Experiment gives NaFe9(PO4)6(OH)10(H2O)5 (kidwellite) a unit cell of b = 5.15 Å.

Experiments find that YCr4Al8 (I4/mmm, CeMn4Al8 type) has a unit cell of a = 8.94 Å, c = 5.12 Å.

Experiment gives GdVO3 (orthorhombic) a unit cell of a = 5.34 Å, b = 5.6 Å, c = 7.64 Å.

Experiments find that Cs3Ir(NO2)6 (J2_1 or related) has a unit cell of a = 11.19 Å.

Experiments find that Au3Zn (Fm-3m, α, A1, phase above 420 °C, quenchable) has a unit cell of a = 4.03 Å.

Experiment gives K2O2 a unit cell of a = 6.74 Å, b = 7 Å, c = 6.48 Å.

Experiment gives Nd0.75Bi0.25MnO3 (powder, orthorhombic perovskite, 298 K) a unit cell of a = 5.43 Å, b = 5.65 Å, c = 7.63 Å.

Experiments find that GaN (P63mc, wurtzite, matches standard card; nanowires 200-500 nm thick) has a unit cell of a = 3.18 Å, c = 5.18 Å.

Experiment gives Ba2MgF6 (I422, Bi2NbO5F type) a unit cell of a = 4.04 Å, c = 16.52 Å.

Experiments find that Cu (fcc, 293 K) has a unit cell of a = 3.6 Å.

Experiment gives Ag2CdI4 (ε, tetragonal) a unit cell of a = 6.35 Å, c = 12.7 Å.

Experiment gives CaSnO3 (orthorhombic perovskite, monoclinic pseudocell) a unit cell of a = 3.95 Å, b = 3.94 Å, c = 3.95 Å.

Experiment gives Ca(NH3)6I2 (Fm-3m, K2PtCl6 type) a unit cell of a = 11.24 Å.

Experiment gives ZrO2 (tetragonal) a unit cell of a = 3.6 Å, c = 5.15 Å.

Experiments find that In (I4/mmm, tetragonal) has a unit cell of a = 3.25 Å, c = 4.95 Å.

Experiment gives BaCuSi4O10 (Han blue, tetragonal, from ancient faience bead) a unit cell of a = 7.43 Å, c = 16.15 Å.

Experiment gives H2O (P63/mmc, ice I, at atmospheric pressure, 100 K) a unit cell of a = 4.48 Å, c = 7.31 Å.

Experiment gives CdCr2Se4 (Fd-3m, spinel) a unit cell of a = 10.72 Å.

Experiment gives RbLuO2 (R-3m, α-NaFeO2 type) a unit cell of a = 3.4 Å, c = 19.1 Å.

Experiment gives Zr14P9 a unit cell of a = 16.71 Å, b = 27.57 Å, c = 3.67 Å.

Experiment gives GdAl2 (Fd-3m, MgCu2 type (C15)) a unit cell of a = 7.9 Å.

Experiment gives Ag (Fm-3m, fcc) a unit cell of a = 4.08 Å.

Experiment gives (Ni0.58Co0.30Si0.12)3(Mo0.49W0.07Cr0.44)3(C0.95N0.05) (powder, eta-carbide) a unit cell of a = 10.97 Å.

Experiment gives K2PtBr6 (J1_1 (K2PtCl6 type)) a unit cell of a = 10.36 Å.

Experiment gives PbTiO3 (tetragonal perovskite, 293 K) a unit cell of a = 3.9 Å.

Experiments find that Cu2GeS3 (α, tetragonal, doubled c cell) has a unit cell of a = 5.32 Å, c = 10.41 Å.

Experiments find that Cu2CdGeSe4 (β, orthorhombic) has a unit cell of a = 8.06 Å.

Experiment gives Nb0.544N0.456 (pressed Nb powder nitrided at 1450 C) a unit cell of a = 4.38 Å.

Experiment gives Ni3P (I-4, powder, Ni3P type, 298 K) a unit cell of a = 8.96 Å.

Experiment gives KFe3(SO4)2(OH)6 (jarosite, synthesized at 95 C, then heated to 200 C) a unit cell of a = 7.3 Å, c = 17.22 Å.

Experiment gives BaTiO3 (Pm-3m, cubic perovskite, cubic, 1645 K) a unit cell of a = 4.08 Å.

Experiments find that Ni (γ) has a unit cell of a = 3.52 Å.